Measured properties

Experiment gives Cu a pressure derivative of the bulk modulus of 5.3. Experiments find that PON (cristobalite-type, nonhydrostatic compression, Birch-Murnaghan fit spanning a subtle transition at 12-20 GPa, 298 K) has a pressure derivative of the bulk modulus of 2.4. Experiment gives Al2O3 (R-3c, corundum, from high-pressure experiments) a pressure derivative of the bulk modulus of 3.9. Experiment gives Fe2SiO4 (Pnma, powder, fayalite) a pressure derivative of the bulk modulus of 5. Experiment gives Mg2SiO4 (forsterite) a pressure derivative of the bulk modulus of 4. Experiment gives AgCl0.566Br0.434 (Fm-3m, rock salt, adiabatic modulus, 298 K) a pressure derivative of the bulk modulus of 6.65. Experiments find that Ba (isothermal) has a pressure derivative of the bulk modulus of 2.1. Experiment gives Au a pressure derivative of the bulk modulus of 6. Experiment gives Au (298 K) a pressure derivative of the bulk modulus of 6.1. Experiment gives Pt (isothermal, Vinet equation-of-state fit to shock and static data, 300 K) a pressure derivative of the bulk modulus of 5.2. Experiments find that Cu has a pressure derivative of the bulk modulus of 5.25. Experiment gives Al2O3 (isothermal) a pressure derivative of the bulk modulus of 4. Experiment gives BeO a pressure derivative of the bulk modulus of 4.4. Experiments find that MgO (Fm-3m, powder, periclase, isothermal) has a pressure derivative of the bulk modulus of 4.7. Experiment gives C70 (monoclinic (mc), 185 K) a pressure derivative of the bulk modulus of 14. Experiments find that NaI (Fm-3m, rock salt, isothermal modulus, 298 K) has a pressure derivative of the bulk modulus of 5.52.